Measured properties

Experiments find that MnPt3 (ordered alloy, for Mn, 300 K) has an ordered moment of 4 μB. Experiments find that Y2Fe14B (average over Fe sites, for Fe, 4.2 K) has an ordered moment of 2.32 μB. Experiments find that GaFeO3 (Pna21, Pc2_1n, Fe2 site, for Fe) has an ordered moment of 4.5 μB. Experiment gives GdMn2O5 (Gd3/Gd4 sites, scaled to assumed Mn moments of 3 and 4 muB, for Gd, 5 K) an ordered moment of 4.75 μB.